The valence and conduction bands of NaSn0.5Mn0.5S2 are separated by approximately 0.7 eV.

Table salt (NaCl) has a bandgap of 8.7 eV.